Bi2MoO6 is characterized by a band gap of approximately 2.7 eV.

Mo0.5Ru0.5 has a band gap of 0 eV. It is a metal.

For HoMo6Se8, the band gap is zero.

Molybdenum diarsenide (MoAs2) is a metallic conductor, and has no band gap.

Take the band gap of Bi2Mo2O9 to be 3.1 eV.

OsMo has no band gap: it is a metal.